Experimental results

Task: give the experimental result for Mg2Hg (orthorhombic).
Answer: unit cell a = 6.219 Å, b = 4.617 Å

Task: give the experimental result for Hg0.9Mo0.1Ba2CuO4.2.
Answer: unit cell a = 3.875 Å, c = 9.435 Å

Task: give the experimental result for Cs2LiHoCl6 (Fm-3m, elpasolite (cubic K2NaAlF6 type)).
Answer: unit cell a = 10.47 Å

Task: give the experimental result for MnF2 (P42/mnm, rutile).
Answer: unit cell a = 4.87 Å, c = 3.3 Å

Task: give the experimental result for NaAlSiO4 (low nepheline, hexagonal).
Answer: unit cell a = 9.986 Å, c = 8.33 Å

Task: give the experimental result for SmCo3B2 (P6/mmm, 298 K).
Answer: unit cell c = 2.991 Å

Q: What unit cell has been measured for K2Nb5O9 (P4/mmm)?
A: a = 4.138 Å, c = 12.101 Å.

Q: What unit cell has been measured for Ga (A11, Abma setting)?
A: a = 4.524 Å, b = 4.519 Å, c = 7.662 Å.